[experimental] SiO2 (quartz, X-cut, length longitudinal): piezoelectric coefficient d12 = 2.2 pC/N